Laboratory data

According to lab measurements, Cu ((111) face, for H2) has a heat of adsorption of 10 kcal/mol.

According to lab measurements, Mo (film, initial heat at zero coverage, evaporated film, for H2) has a heat of adsorption of 40 kcal/mol.

According to lab measurements, W (film, independent of coverage, for N2, 296 K) has a heat of adsorption of 95 kcal/mol.

According to lab measurements, Cu ((100) face, initial, zero coverage, for CO) has a heat of adsorption of 13.5 kcal/mol.

In the laboratory, Cr (initial heat, low coverage, for H2) shows a heat of adsorption of 45 kcal/mol.

According to lab measurements, C (powder, graphite, isosteric heat, zero-coverage limit, graphitized carbon black, for CH4, 260.6 K) has a heat of adsorption of 3.032 kcal/mol.

According to lab measurements, W ((100) face, metal-N bond energy, per N atom relative to free N atoms, for N) has a heat of adsorption of 152 kcal/mol.

In the laboratory, Pt (catalyst, differential heat constant with coverage, for H2, 273 to 293 K) shows a heat of adsorption of 17 kcal/mol.

According to lab measurements, Ni (per N atom relative to free atom, averaged, densest face, for N) has a heat of adsorption of 138 kcal/mol.

In the laboratory, MnCl2 (zero surface coverage, for 2-chlorobutane, 343 to 368 K) shows a heat of adsorption of 7.85 kcal/mol.

According to lab measurements, Ni ((110) face, isosteric, constant up to coverage 0.6, for CO) has a heat of adsorption of 30 kcal/mol.

In the laboratory, C (powder, graphite, graphitized carbon black, isosteric heat, for trans-pent-2-ene) shows a heat of adsorption of 8.7 kcal/mol.

According to lab measurements, W ((110) face, metal-N bond energy, per N atom relative to free N atoms, for N) has a heat of adsorption of 153 kcal/mol.

According to lab measurements, Ir ((100) face, fcc, maximum, initial low coverage, for Xe) has a heat of adsorption of 7.5 kcal/mol.

In the laboratory, Cr (film, chemisorption, low coverage, for H2, 298 K) shows a heat of adsorption of 45 kcal/mol.

In the laboratory, Ni (catalyst, initial differential heat, for NH3, 273 to 293 K) shows a heat of adsorption of 11 kcal/mol.

In the laboratory, Rh (film, initial heat, evaporated film, for H2) shows a heat of adsorption of 28 kcal/mol.

According to lab measurements, Mo ((110) face, initial heat, low coverage, for N2) has a heat of adsorption of 87 kcal/mol.

According to lab measurements, Ag ((111) face, binding energy of adsorbate to surface, for CO) has a heat of adsorption of 6.5 kcal/mol.

In the laboratory, C (graphite, isosteric, zero-coverage limit, for C4H10, 258.2 to 296.7 K) shows a heat of adsorption of 8 kcal/mol.

In the laboratory, Mo ((100) face, β3 state, for H2, 78 K) shows a heat of adsorption of 27 kcal/mol.

According to lab measurements, Cr2O3 (initial heat, oxidized surface, for CO, 298 K) has a heat of adsorption of 29 kcal/mol.

In the laboratory, Pd ((111) face, fcc, for O) shows a heat of adsorption of 87 kcal/mol.

According to lab measurements, W (physical adsorption, for Kr) has a heat of adsorption of 4.5 kcal/mol.